Experimental results

NdS (Fm-3m, NaCl type) | lab-measured | Néel temperature 8.5 K